composition & method & refractive index \\
\hline
CdS & experiment & 2.4 \\
HCaAsO4(H2O)3 (at 589 nm, greatest principal value) & experiment & 1.532 \\